Experiments find that InP (superlattices, zero field, with Ga0.47In0.53As, InP's edge is higher) has a size of the conduction band offset of 250 meV.
Experiments find that In0.53Ga0.47As (with InP) has a size of the conduction band offset of 235 meV.
Experiments find that Al0.53In0.47As (film, strained, inverse interface, MOVPE, with InP, Al0.53In0.47As's edge is higher) has a size of the conduction band offset of 360 meV.
Experiment gives GaAs (film, MBE heterojunction, constant value above 350 K where deep-donor distortion is negligible, with Al0.36Ga0.64As, 348 K) a size of the conduction band offset of 295 meV.
Experiment gives Al0.46In0.54As (film, MOVPE, from self-consistent Schrodinger-Poisson analysis, with InP, Al0.46In0.54As's edge is higher, 4.5 K) a size of the conduction band offset of 384 meV.
Experiment gives ZnSe (with ZnS0.19Se0.81) a size of the conduction band offset of 4 meV.
Experiment gives Si0.75Ge0.25 (film, SiGe compressively strained on unstrained Si, type II, heavily doped, uncertainty at least 60 meV, with Si, Si0.75Ge0.25's edge is higher) a size of the conduction band offset of 20 meV.
Experiment gives Ga0.47In0.53As (approximate, quantum well and barrier layers, with Al0.48In0.52As, Al0.48In0.52As's edge is higher) a size of the conduction band offset of 520 meV.
Experiments find that In0.53Ga0.47As (with InP) has a size of the conduction band offset of 219 meV.
Experiment gives Ga0.5In0.5P (composition x about 0.5, with GaAs, Ga0.5In0.5P's edge is higher) a size of the conduction band offset of 137 meV.